When Cu (fcc, 293 K) is measured, the density is 8.95 g/cm³.
Researchers measured CuCl (nantokite, calculated from X-ray cell) and found that its density is 4.138 g/cm³.
When HBO2 (P-43n, metaborite, measured specific gravity) is measured, the density is 2.47 g/cm³.
When TlHgAsS3 (P21/c, christite, synthetic) is measured, the density is 6.2 g/cm³.
Researchers measured NaCaB5O6(OH)6(H2O)5 (ulexite, printed as specific gravity) and found that its density is 1.96 g/cm³.
When Na4Al3Si9O24Cl (P42/n, marialite, calculated from X-ray cell) is measured, the density is 2.543 g/cm³.
When U (isotope 238U) is measured, the density is 18.9 g/cm³.
When Mg0.9300Li0.0700 (hexagonal, 298 K) is measured, the density is 1.6693 g/cm³.